Experimental results

Researchers measured BaBr2 (298 K) and found that its formation enthalpy is -753.1 kJ/mol.
When CuBr (F-43m, zincblende, 298 K) is measured, the formation enthalpy is -105 kJ/mol.